| compound | activation energy of diffusion [kcal/mol], lab-measured |
|---|---|
| Cd (for In, along c, 433 to 573 K) | 17.45 |
| Fe0.94Ti0.06 (polycrystal, for Fe, 1273 to 1673 K) | 49.9 |
| Ag (self-diffusion, average of experimental values, for Ag) | 46 |
| Au0.495Cd0.505 (Pm-3m, B2, for Cd, 623 to 873 K) | 29.2 |
| Nb (Im-3m, bcc, high-temperature term of two-exponential fit, for Nb) | 104.6 |
| Ag0.17Au0.83 (for Au, 903 to 1283 K) | 43.05 |
| SiO2 (amorphous, hydrogen gas diffusion, for H, 573 to 1273 K) | 10.4 |
| Pd0.36Au0.42Ag0.22 (partial (direct) coefficient in ternary alloy, Ag as dependent component, for Pd, 898 to 1393 K) | 43.5 |
| Ti (polycrystal, β, for Sc, 1213 to 1863 K) | 32.4 |
| V (Im-3m, bcc, high-temperature term of two-exponential fit, for V) | 85.7 |
| U (Im-3m, γ, for Cu) | 24.1 |
| Sn0.08Ti0.92 (β, interdiffusion, for Sn, 1363 to 1523 K) | 29.8 |
| Th (Fm-3m, polycrystal, α, for U, 973 to 1153 K) | 79.3 |
| Fe (Fm-3m, γ (austenite), 1.1 wt% C, for C, 1173 to 1523 K) | 36.6 |
| Sn (for Au, in the basal plane) | 17.7 |
| Sb (polycrystal, for Sb, 746 to 856 K) | 39.5 |
| Zn (for Zn, in the basal plane, 473 to 688 K) | 24.9 |
| KAlSi3O8 (P-1, microcline, self-diffusion, isotropic model, ion-exchanged to pure K end-member, for K, 873 to 1073 K) | 70 |
| Mo0.16U0.84 (γ, interdiffusion, for Mo, 1123 to 1323 K) | 45.7 |
| Co0.89Ni0.11 (polycrystal, ferromagnetic region, for Ni, 1137 to 1321 K) | 65.6 |
| Ag0.67Cd0.33 (polycrystal, for Ag, 803 to 1043 K) | 36.19 |
| Al (fcc, for Al) | 28.8 |
| SiO2 (amorphous, fused silica, for O2) | 30 |
| Ag0.9929Pb0.0071 (polycrystal, for Ag, 973 to 1073 K) | 44.7 |
| Ag0.9975Pb0.0025 (polycrystal, for Pb, 973 to 1073 K) | 37.8 |
| Pb (for Pb, 463 to 543 K) | 25.7 |
| KAlSi3O8 (orthoclase, for Sr, 1073 to 1143 K) | 41.2 |
| Ag (infinite dilution, for Cd) | 41.7 |
| Ni (self-diffusion, for Ni) | 66.8 |
| NbC (carbide layer grown on Nb-1Zr alloy, for C, 1478 to 2089 K) | 72.7 |
| KAlSi3O8 (orthoclase, Or94 composition, for K, 873 to 1073 K) | 68 |
| Pt (polycrystal, for Pt, 1523 to 1998 K) | 66.47 |